Measured properties

Task: give the experimental result for BaPbO3 (perovskite).
Answer: unit cell a = 4.27 Å